Values from experiment

compound	Curie temperature (lab-measured) [K]
In0.98Mn0.02Sb (film, approximate, MBE-grown, p-type)	10
Ba2FeMoO6 (Fm-3m)	308
Ni (film, (111) face, 4 monolayers thick on W(110))	435
LuFe2O4 (film, ferrimagnetic transition)	240
Mn3In (Cu5Zn8 type, gamma-brass)	583
Ni97.5Co0.5Mo1.85 (polycrystal)	550
MnSb (quenched)	565
Fe2O3 (maghemite)	948
CeCuGa3 (sample dependent, varies with Cu/Ga stoichiometry and disorder)	4
Ni (Fm-3m, fcc)	624
TlNiF3 (6H)	150
MnRuAs (P-62m, Fe2P type)	496
FeCr2S4	160
Ni3Mn (completely ordered)	730
Pr0.63Pb0.37MnO3	215
SrRuO3 (Pnma, orthorhombic perovskite, approximate)	160